Measurements on H2O (ice, approximate, constant pressure, 273 K) yield a heat capacity of 37.8 J/(mol K).
Measurements on Pr2O3 (298 K) yield a heat capacity of 117.4 J/(mol K).
By experiment, one obtains for Cd (P63/mmc, hexagonal close packed, 298 K) a heat capacity of 26 J/(mol K).
By experiment, one obtains for P (298 K) a heat capacity of 23 J/(mol K).
By experiment, one obtains for Pb (room temperature or 0-100 C mean) a heat capacity of 26.5 J/(mol K).
By experiment, one obtains for YPO4 (298 K) a heat capacity of 103.81 J/(mol K).
By experiment, one obtains for Mn (mean over range, 273 to 373 K) a heat capacity of 26.7 J/(mol K).
By experiment, one obtains for HfO2 (298 K) a heat capacity of 58.99 J/(mol K).
By experiment, one obtains for LaB6 (298.15 K) a heat capacity of 96.9 J/(mol K).
By experiment, one obtains for Bi (mean specific heat) a heat capacity of 27.2 J/(mol K).
Measurements on PbS (298 K) yield a heat capacity of 49.43 J/(mol K).
By experiment, one obtains for InP (cubic) a heat capacity of 45.44 J/(mol K).